Experimental results

Q: What temperature slope of the gap has been measured for ZnSiP2 (I-42d, absorption, 80 to 300 K)?
A: -0.28 meV/K.

Task: give the experimental result for CdGeAs2 (amorphous, parallel shift of absorption edge, below room temperature, approximate, optical absorption).
Answer: temperature slope of the gap -0.5 meV/K

Task: give the experimental result for InSb.
Answer: temperature slope of the gap -0.23 meV/K

Q: What temperature slope of the gap has been measured for HfS2 (P-3m1, C6, optical gap)?
A: -0.43 meV/K.

Task: give the experimental result for Mg2Ge (Fm-3m, antifluorite).
Answer: temperature slope of the gap -0.9 meV/K

Task: give the experimental result for PbTe (Fm-3m, NaCl type, 80 to 300 K).
Answer: temperature slope of the gap 0.42 meV/K

Task: give the experimental result for CdTe (piezoreflectance).
Answer: temperature slope of the gap -0.31 meV/K

Q: What temperature slope of the gap has been measured for GaAs (cubic)?
A: -0.5 meV/K.

Q: What temperature slope of the gap has been measured for Zn3As2 (tetragonal)?
A: -0.46 meV/K.

Q: What temperature slope of the gap has been measured for BaO (approximate, optical threshold, absorption and photoconductivity thresholds)?
A: -0.7 meV/K.

Q: What temperature slope of the gap has been measured for CdS?
A: -0.5 meV/K.

Q: What temperature slope of the gap has been measured for GaAs (F-43m, zincblende, direct gap)?
A: -0.4 meV/K.

Task: give the experimental result for Cd0.5Zn0.5Te (linear high-temperature part).
Answer: temperature slope of the gap -0.4 meV/K

Task: give the experimental result for CdS (direct).
Answer: temperature slope of the gap -0.41 meV/K

Task: give the experimental result for Se (amorphous, shift of optical absorption edge, below room temperature, approximate, optical absorption).
Answer: temperature slope of the gap -0.7 meV/K

Q: What temperature slope of the gap has been measured for GaN (P63mc, wurtzite, direct gap)?
A: -0.42 meV/K.